Reported measurements

As measured, CaPd2As2 (I4/mmm, ThCr2Si2 type, collapsed tetragonal) is found to have a superconducting temperature of 1.27 K. Ag0.70Al0.30 was studied experimentally, and its superconducting temperature equals 0.12 K. As measured, Pb2Pd (C16) is found to have a superconducting temperature of 2.95 K. As measured, UPt3 is found to have a superconducting temperature of 0.53 K. As measured, K2.75Ba0.25C60 (fcc) is found to have a superconducting temperature of 15 K. V3Ge (Pm-3n, film, A15, as-grown, undamaged) was studied experimentally, and its superconducting temperature equals 6.5 K. As measured, La0.8Rh4P12 (Im-3, filled skutterudite, synthesised under high pressure) is found to have a superconducting temperature of 14.9 K. As measured, NaFeAs (111-type) is found to have a superconducting temperature of 9 K. As measured, Ti10Zr40Nb50 (with 0.3 wt% O, solution treated 3 h at 1100 C) is found to have a superconducting temperature of 9.2 K. As measured, ErRh4B4 (upper transition; reentrant to normal near 1 K) is found to have a superconducting temperature of 9 K. Ti (film, maximum in a series of films) was studied experimentally, and its superconducting temperature equals 1.3 K. As measured, V3Si (Pm-3n, A15, crystalline) is found to have a superconducting temperature of 17.1 K.